Measured properties

[measured] ZnO (P63mc, wurtzite, bulk, unstrained): unit cell = c = 5.207 Å
[measured] Mn (β-Mn (A13)): unit cell = a = 6.315 Å